Measured properties

compound, source, melting point [°C]
GeO2 (approximate), measured, 1086
GaBr3 (orthorhombic), measured, 121.5
Mg(NO3)2(H2O)2, measured, 130
"Fe (Im-3m, δ, bcc)", measured, 1534
Co (approximate), measured, 1485
NbTa4C5 (approximate), measured, 3757
K7.2Tb3.6(SO4)9 (congruent), measured, 1060
Mn2P, measured, 1327